Hg₃In₂Te₆ is a semiconductor. Its band gap is approximately 0.72 eV.

Take the band gap of In₂Se₃ (R3m) to be 1.35 eV.